{"formula": "Ho (enthalpy of atomization from standard state, 298 K)", "source": "experimental", "cohesive energy [kJ/mol]": 301}